Experimental results

Y2O3 (film, reactively sputtered) | experimental | static permittivity 11.5
SiO2 (amorphous, film, plasma-deposited oxide) | experimental | static permittivity 4.9